## VC0.41 (hexagonal, load 50 g)
Lab-measured results
microindentation hardness: 1610 kgf/mm²

## Mn3Ga2Ge3O12 (Ia-3d, garnet, 50 g load, hydrothermally grown)
Lab-measured results
microindentation hardness: 1050 kgf/mm²

## Mo2B (100 g load)
Lab-measured results
microindentation hardness: 1660 kgf/mm²

## WC (hexagonal)
Lab-measured results
microindentation hardness: 2400 kgf/mm²

## VC0.42 (hexagonal, load 50 g)
Lab-measured results
microindentation hardness: 1680 kgf/mm²

## W2B5
Lab-measured results
microindentation hardness: 2660 kgf/mm²

## Al2O3 (ceramic)
Lab-measured results
microindentation hardness: 2000 kgf/mm²

## NdB4
Lab-measured results
microindentation hardness: 1950 kgf/mm²

## LiF
Lab-measured results
microindentation hardness: 100 kgf/mm²

## TiSi (orthorhombic, 100 g load)
Lab-measured results
microindentation hardness: 1039 kgf/mm²

## CeB6 (120 g load)
Lab-measured results
microindentation hardness: 2350 kgf/mm²

## ThC (cubic)
Lab-measured results
microindentation hardness: 1000 kgf/mm²

## TaN
Lab-measured results
microindentation hardness: 1060 kgf/mm²

## CuAu (long-term, 1 h under load, creep-affected, 698 K)
Lab-measured results
microindentation hardness: 23 kgf/mm²

## VN (Fm-3m, B1)
Lab-measured results
microindentation hardness: 1500 kgf/mm²

## AgGaTe2
Lab-measured results
microindentation hardness: 180 kgf/mm²

## TaC0.50 (β (hexagonal Ta2C))
Lab-measured results
microindentation hardness: 947 kgf/mm²

## CrSi2 (load 50 g)
Lab-measured results
microindentation hardness: 1131 kgf/mm²

## VC0.88 (50-100 g load)
Lab-measured results
microindentation hardness: 3000 kgf/mm²

## LaGe2
Lab-measured results
microindentation hardness: 525 kgf/mm²

## Fe (film, deposited at 550 C, 298 K)
Lab-measured results
microindentation hardness: 90 kgf/mm²

## Ru7B3
Lab-measured results
microindentation hardness: 1131 kgf/mm²

## Bi0.368Sb0.632 (polycrystal, solid-solution grain in air-cooled alloy, composition from hardness calibration curve, 298 K)
Lab-measured results
microindentation hardness: 99.5 kgf/mm²

## Ag (film, electrodeposited from chloride bath, as deposited)
Lab-measured results
microindentation hardness: 87 kgf/mm²